Experimental results

NaCl (Fm-3m, B1, to B2 structure, 300 K) was studied experimentally, and its transition pressure equals 26.8 GPa.
As measured, Pr (hR8-Pr, to oI16, 298 K) is found to have a transition pressure of 13.7 GPa.
As measured, Tm (R-3m, distorted fcc (hR24), to monoclinic C2/m, on compression, 298 K) is found to have a transition pressure of 124 GPa.
As measured, Sn (I41/amd, β-Sn, to body-centred tetragonal (I4/mmm)) is found to have a transition pressure of 9.6 GPa.
Ba (Im-3m, α (bcc, W type), to β, hcp Mg type) was studied experimentally, and its transition pressure equals 5.33 GPa.
KH (Fm-3m, rock-salt, to CsCl structure) was studied experimentally, and its transition pressure equals 4 GPa.
Bi (lower of two calibration transitions) was studied experimentally, and its transition pressure equals 2.7 GPa.
As measured, Gd2O3 (Ia-3, C-type, to A-type hexagonal, on compression) is found to have a transition pressure of 12 GPa.
As measured, MgSiO3 (akimotoite, to bridgmanite, at triple point with majorite, 2000 K) is found to have a transition pressure of 19.9 GPa.
As measured, Mg2GeO4 (to amorphous, irreversible, metastable amorphization) is found to have a transition pressure of 25 GPa.
As measured, LiBH4 (high-pressure phase II, to phase III, onset on compression) is found to have a transition pressure of 10 GPa.
FeSiO3 (P21/c, polycrystal, clinoferrosilite P21/c, to C2/c high-density clinopyroxene, reversible) was studied experimentally, and its transition pressure equals 1.85 GPa.
As measured, Tm (hR24, to monoclinic C2/m) is found to have a transition pressure of 124 GPa.
As measured, Si44I10 (to amorphous) is found to have a transition pressure of 47 GPa.
As measured, BaFe1.85Cr0.15As2 (I4/mmm, powder, ThCr2Si2 type, to isostructural collapsed tetragonal, from c/a kink, 298 K) is found to have a transition pressure of 19.8 GPa.
As measured, Cs (bcc, to face-centered cubic) is found to have a transition pressure of 2.4 GPa.
RbTi2(PO4)3 (R-3c, to R3 structure) was studied experimentally, and its transition pressure equals 1.7 GPa.
As measured, KBr (Fm-3m, B1, to B2) is found to have a transition pressure of 1.8 GPa.
Cs (tetragonal ct(4) (Cs IV), to Cs V, structure uncertain; approximate) was studied experimentally, and its transition pressure equals 10 GPa.
As measured, ZrW2O8 (cubic α, to orthorhombic γ) is found to have a transition pressure of 0.27 GPa.
As measured, Yb (to ccp structure, on compression) is found to have a transition pressure of 53 GPa.
Pa (body-centred tetragonal, to orthorhombic alpha-U structure) was studied experimentally, and its transition pressure equals 77 GPa.
As measured, AlP (F-43m, zincblende, to NiAs structure, equilibrium) is found to have a transition pressure of 9.5 GPa.
UMn2 (Fd-3m, MgCu2 type, to orthorhombic structure, 298 K) was studied experimentally, and its transition pressure equals 3 GPa.